| formula | refractive index, lab-measured |
|---|---|
| KH2PO4 (at 365.3 nm, tetragonal, in the basal plane, 298 K) | 1.5 |